Experimental results

Task: give the experimental result for BaF2.
Answer: static permittivity 7.33

Task: give the experimental result for LaAlO3 (film, orthorhombic).
Answer: static permittivity 25

Q: What static permittivity has been measured for Sr2Bi4Ti5O18 (ceramic, co-precipitation, 298 K)?
A: 102.

Task: give the experimental result for Pb0.95Ca0.05ZrO3 (ceramic, at 2.8 GHz).
Answer: static permittivity 112

Task: give the experimental result for SiO2 (quartz, at 500 Hz, in the basal plane).
Answer: static permittivity 4.46

Q: What static permittivity has been measured for YTiTaO6 (Pbcn, ceramic, euxenite, at microwave frequency)?
A: 22.1.

Q: What static permittivity has been measured for CaFeSi2O6 (C2/c, hedenbergite, diopside type)?
A: 8.99.

Q: What static permittivity has been measured for Al2O3 (ceramic, 99% pure, at 25 GHz, 298 K)?
A: 8.9.

Q: What static permittivity has been measured for BaSO4 (barite, along principal axis 1)?
A: 8.1.

Q: What static permittivity has been measured for H2O (ice, at 40-80 Hz, 271 K)?
A: 93.9.

Q: What static permittivity has been measured for Ba(Nd0.9Bi0.1)2Ti4O12 (ceramic, microwave frequency)?
A: 93.

Task: give the experimental result for (Bi0.5Na0.5)TiO3 (ceramic, perovskite, approximate, 298 K).
Answer: static permittivity 500